Experiments find that PrOs4As12 (Im-3, filled skutterudite) has a unit cell of a = 8.531 Å.
Experiments find that DyBa2Cu3O7 (123, O7-delta) has a unit cell of a = 3.887 Å, b = 3.825 Å, c = 11.686 Å.
Experiment gives Hg2ClO (terlinguaite) a unit cell of a = 19.53 Å, b = 5.92 Å, c = 9.48 Å.
Experiment gives Fe3P (I-4, Fe3P type) a unit cell of a = 9.11 Å, c = 4.46 Å.
Experiments find that Y3.73Mg1.31Si3.05O13 (P63/m, apatite) has a unit cell of a = 9.312 Å, c = 6.638 Å.
Experiment gives LaBaCu2O5 (cubic perovskite subcell, parameter of the perovskite subcell) a unit cell of a = 3.917 Å.
Experiment gives CuInSnS4 (film, sphalerite cell, spray-pyrolysed) a unit cell of a = 5.53 Å.
Experiments find that HoRu3B2 (P6/mmm, hexagonal CeCo3B2 type) has a unit cell of a = 5.466 Å.
Experiment gives Ca2Fe(PO4)2(H2O)2 (messelite) a unit cell of a = 5.8 Å, b = 6.6 Å, c = 5.5 Å.
Experiments find that Cu2ZnGeTe4 (α, tetragonal) has a unit cell of a = 5.954 Å, c = 11.848 Å.
Experiment gives CaSnO3 (orthorhombic perovskite, Pbnm setting) a unit cell of a = 5.532 Å, b = 5.681 Å, c = 7.906 Å.
Experiment gives PuSb (Fm-3m, NaCl type) a unit cell of a = 6.24 Å.